Measured properties

compound & method & effective paramagnetic moment [μB] \\
\hline
Cs3Cr2I9 (for Cr) & experiment & 3.88 \\
Tb0.6Y0.4Ni2B2C (for Tb, in the basal plane) & experiment & 9.65 \\
LaCoO3 (for Co) & experiment & 4.01 \\
Fe0.107Co0.893As3 (skutterudite, per Fe atom, core diamagnetism of CoAs3 subtracted, for Fe) & experiment & 2.71 \\
EuFe4Sb12 (filled skutterudite, per formula unit, includes any Fe contribution, for Eu) & experiment & 8.4 \\
Ba2PrSbO6 (polycrystal, cubic double perovskite, citrate pyrolysis sample, for Pr) & experiment & 3 \\
CeHg3 (P63/mmc, MgCd3 type, for Ce) & experiment & 2.93 \\
Gd (for Gd) & experiment & 7.98 \\